What is the band gap of LaGe2? It has none, as it is a metal.

The band gap of Li2BaGeS4 is 3.66 eV.